WO3 | measured | electron mobility 11 cm²/(V s)
GaN (undoped, 298 K) | measured | electron mobility 1000 cm²/(V s)
C (7e+18 carriers per cm³, graphite, majority carriers, natural single crystal, in the basal plane, 300 K) | measured | electron mobility 11300 cm²/(V s)
GaAs (film, 6e+18 carriers per cm³, n-type, Se-doped, liquid-phase epitaxial layer, approximate value, 296 K) | measured | electron mobility 2000 cm²/(V s)
GaN (β, 300 K) | measured | electron mobility 760 cm²/(V s)
CdTe (298 K) | measured | electron mobility 1150 cm²/(V s)
In2O3 (film, 6e+20 carriers per cm³, Sn- and F-doped (ITO:F), sputtered, Hall) | measured | electron mobility 16 cm²/(V s)
SiC (4H) | measured | electron mobility 1150 cm²/(V s)